Laboratory data

When Fe0.980Si0.020 (composition converted from wt% Si) is measured, the saturation magnetisation is 2.1 T. When Ho3Fe5O12 (garnet, 295 K) is measured, the saturation magnetisation is 0.088 T. When (NiO)15(ZnO)34(Fe2O3)51 (ceramic, saturation flux density) is measured, the saturation magnetisation is 0.2 T. When Nd2Fe17N3 (R-3m, Th2Zn17 type, nitrogen content slightly below 3) is measured, the saturation magnetisation is 1.6 T. Researchers measured Fe7S8 (pyrrhotite, approximate) and found that its saturation magnetisation is 0.11 T. Researchers measured Fe4N (film, γ′, polycrystalline film on Si(100), grown at 450 C, in-plane loop, 298 K) and found that its saturation magnetisation is 1.3 T. When Y3Ga1.1In0.3Fe3.6O12 (garnet, 293 K) is measured, the saturation magnetisation is 0.03 T. When Fe (technically pure iron, saturation polarisation) is measured, the saturation magnetisation is 2.1 T. Researchers measured Ni (Fm-3m, film, fcc, typical value, sputtered) and found that its saturation magnetisation is 0.5 T. When Fe40Ni38Mo4B18 (amorphous, saturation induction Bs, 298 K) is measured, the saturation magnetisation is 0.88 T. Researchers measured Y3Fe5O12 (Ia-3d, garnet, 0 K) and found that its saturation magnetisation is 0.25 T. Researchers measured Y2CaFe4.5V0.5O12 (garnet) and found that its saturation magnetisation is 0.09 T. Researchers measured Fe0.512Ni0.488 (composition converted from nominal wt% Ni) and found that its saturation magnetisation is 1.6 T. When Fe0.942Si0.058 (3% Si, taken as weight percent) is measured, the saturation magnetisation is 2 T. When NiFe2O4 (Fd-3m, spinel, 300 K) is measured, the saturation magnetisation is 0.34 T. When BaCo2Fe16O27 (W-type hexagonal ferrite, 293 K) is measured, the saturation magnetisation is 0.43 T. When Fe4N (film, 5 nm thick polycrystalline film on Si(100), in-plane field, 300 K) is measured, the saturation magnetisation is 1 T. When Li0.5Fe1.5O4 (spinel, 300 K) is measured, the saturation magnetisation is 0.39 T. Researchers measured Fe3O4 and found that its saturation magnetisation is 0.6 T. Researchers measured Co80V10Zr10 (amorphous) and found that its saturation magnetisation is 0.77 T. When Y2Fe14B (tetragonal, 4.2 K) is measured, the saturation magnetisation is 1.6 T. Researchers measured CuFe2O4 (depends on thermal treatment, 298 K) and found that its saturation magnetisation is 0.17 T. When NdFeO3 (orthoferrite, weak net moment) is measured, the saturation magnetisation is 0.0062 T. Researchers measured Fe (α) and found that its saturation magnetisation is 2.2 T.